composition & method & reflectance [%] \\
\hline
Pd (at 650 nm, polished surface, 293 K) & experiment & 61 \\
Al (film, at 1000 nm, evaporated film) & experiment & 93.2 \\
Pt (at 589 nm, bulk metal) & experiment & 70 \\
KAlSi3O8 ((001) face, at 22000 nm, adularia, natural crystal, along a) & experiment & 16.4 \\